According to lab measurements, Fe0.51Ni0.49 (polycrystal) has a density of 8.25 g/cm³.
In the laboratory, CaMg(CO3)2 (dolomite, mineral specific gravity) shows a density of 2.85 g/cm³.
In the laboratory, K8H6(SO4)7 (misenite) shows a density of 2.32 g/cm³.
In the laboratory, CuGaSe2 (I-42d, chalcopyrite, X-ray density) shows a density of 5.57 g/cm³.